| composition | formation enthalpy [kJ/mol], experimental |
|---|---|
| Cr3C2 (298 K) | -97.812 |
| SnSe | -91 |
| BN (P63/mmc, hexagonal (h-BN), 298 K) | -252.8 |
| CoCl2(H2O)4 (298.15 K) | -1537 |
| Zn2SiO4 (R-3, willemite, 298 K) | -1644 |
| Ag2O2 (298 K) | -26 |
| Yb2O3 (298 K) | -1815 |
| Cd(OH)2 (hexagonal, 298 K) | -560.7 |
| CaO2 (298 K) | -661 |
| Na2S2O3 (298 K) | -1123 |
| Tl2CrO4 (orthorhombic, 298 K) | -957 |
| H0.34MoO3 (298 K) | -765.6 |
| MgI2 (298 K) | -364 |
| ZrSiO4 (298 K) | -2033.4 |
| V2O5 (298 K) | -1552 |
| BaMg2 (β) | -6.3 |